Reported measurements

composition, source, superconducting temperature [K]
"BaPt4Ge12 (Im-3, filled skutterudite)", measured, 5.3
"Nb3Al (Pm-3n, film, A15, evaporated thin film)", measured, 16.4
"La (α, zero field, approximate)", measured, 5
La0.99Sm0.01, measured, 4.5
SN (polymeric (SN)x), measured, 0.3
"HgBa2Ca2Cu3O8 (film, Hg-1223, after oxygenation, broad resistive transition)", measured, 135
"La2.4Y0.6Se4 (I-43d, Th3P4 type)", measured, 3.92
"NdO0.7F0.3BiS2 (approximate, optimum doping)", measured, 5
"LaSn3 (Pm-3m, Cu3Au type)", measured, 6.45
"Tl2Ba2CuO6 (maximum Tc, optimal doping)", measured, 82
"Bi1.05NbSe3.0 (ZFC-FC merging at 5 Oe, EDX composition)", measured, 2.6
"Hg (α, rhombohedral)", measured, 4.15
"Al0.24V0.76 (Pm-3n, A15)", measured, 11.15
"Mo0.95Y0.05B2.5 (P6/mmm, AlB2 type)", measured, 8.6
"Tm1.2Mo6Se8 (R-3, Chevrel)", measured, 6.3
"Ru0.4W0.6 (P42/mnm, D8b)", measured, 4.67
"Ta3Pb (Pm-3n, A15, highest reported, composition may deviate from 3:1)", measured, 17
"GdBa2Cu3O7 (optimum oxygen content, approximate value)", measured, 92
"LaFeAsO0.65H0.35 (maximum of second dome, ambient pressure)", measured, 36
"Cr3Ge (Pm-3n, A15)", measured, 1.2
"Hg (solid, average isotopic mass 203.4)", measured, 4.146
"V3Si (Pm-3n, A15)", measured, 15.7
"Zr (film, sputtered with Xe)", measured, 4
YBa2Cu4O8 (orthorhombic 124), measured, 80
Hg3K, measured, 3.18
"YBa2Cu3O7 (film, nominal oxygen content)", measured, 92
"LaBa2Cu3O7 (ceramic, tetragonal, probably oxygen deficient, O7 nominal)", measured, 48
"URhGe (ambient pressure, approximate)", measured, 0.3
"Zr70Pd30 (amorphous, liquid-quenched metallic glass)", measured, 2.4
Pr0.88LaCe0.12CuO3.96, measured, 22
"Rb3C60 (powder, fcc, nominal RbxC60, about 7% superconducting fraction)", measured, 30
"CeCu2Si2 (I4/mmm, ThCr2Si2 type, approximate)", measured, 0.6